Mo (drawn) was studied experimentally, and its density equals 10.2 g/cm³.

As measured, Se (P3121, hexagonal) is found to have a density of 4.82 g/cm³.

CeSi2 was studied experimentally, and its density equals 5.41 g/cm³.

WSe2 (hexagonal, 298 K) was studied experimentally, and its density equals 9.2 g/cm³.

As measured, Ti (metal fibre) is found to have a density of 4.51 g/cm³.

Bi2Pb2O5 was studied experimentally, and its density equals 9 g/cm³.

As measured, LiH2PO3 (Pna21) is found to have a density of 2.02 g/cm³.

As measured, KNaFeSi4O10 (P-1, fenaksite, calculated from X-ray cell, natural sample) is found to have a density of 2.78 g/cm³.

As measured, HgTeO3 is found to have a density of 7.66 g/cm³.

As measured, RhAs (Pnma, cherepanovite, natural mineral with minor Ru, Pt, Ni) is found to have a density of 9.72 g/cm³.

As measured, (NH4)2B4O7(H2O)4 (tetragonal, given as specific gravity) is found to have a density of 1.58 g/cm³.

As measured, AgCl (cerargyrite, cubic) is found to have a density of 5.56 g/cm³.

As measured, MoO3 (Pnma, molybdite, X-ray density) is found to have a density of 4.709 g/cm³.

InN (P63mc, wurtzite) was studied experimentally, and its density equals 6.99 g/cm³.

As measured, Sb (298 K) is found to have a density of 6.71 g/cm³.

As measured, Mn2GeO4 (Pbam, high-pressure form, orthorhombic, X-ray density) is found to have a density of 5.69 g/cm³.